compound	melting point (measured) [°C]
Tl2PbSiSe4 (incongruent)	515
SrSe2 (incongruent)	820
CsAlI4	260
LaTl (congruent)	1220
Tb3Ga5O12	1720
Cs2NbCl5	762
Ni0.508Ti0.492 (austenite)	1310
Ta4ZrC5 (uncertainty 150 C)	3930
Sc2O3 (cubic)	2480
CsH (cubic)	528
SiO2 (α-quartz)	1420
ZrBr4 (above 1 atm sublimation point)	450